[experimental] K2Mo8O16 (Mo(2)-O(3), distorted clusters, for Mo-O): bond length = 1.988 Å
[experimental] AgAsS2 (smithite, Ag(III) site, distorted octahedron, shortest distance, for Ag-S): bond length = 2.67 Å
[experimental] La0.7Sr0.3Mn0.9Co0.1O3 (R-3c, for Mn-O, 298 K): bond length = 1.9515 Å
[experimental] H2O (I41/amd, ice VIII, nonbonded neighbours, for O-O): bond length = 2.8 Å
[experimental] YNi2 (Fd-3m, C15 Laves, for Ni-Ni): bond length = 2.54 Å
[experimental] LaMnO3 (Pnma, shortest of three in distorted octahedron, for Mn-O): bond length = 1.9169 Å
[experimental] Cu2(PO4)F (mean over PO4 tetrahedra, for P-O): bond length = 1.537 Å
[experimental] MnSe (for Mn-Se): bond length = 2.73 Å
[experimental] CuBr (F-43m, zincblende, for Cu-Br): bond length = 2.46 Å
[experimental] VI2 (P-3m1, CdI2 type, for V-I): bond length = 2.85 Å
[experimental] Ge (Fd-3m, diamond (A4), for Ge-Ge): bond length = 2.4408 Å
[experimental] Ar (Fm-3m, fcc, for Ar-Ar): bond length = 3.83 Å
[experimental] (NSOCl)3 (α, for S-O): bond length = 1.403 Å
[experimental] CaI2 (for Ca-I): bond length = 3.12 Å
[experimental] KAlSi3O8 (C2/m, orthoclase, mean of partly ordered T1 site, for (Si,Al)-O): bond length = 1.652 Å
[experimental] CaS (six-coordinate structure, for Ca-S): bond length = 2.85 Å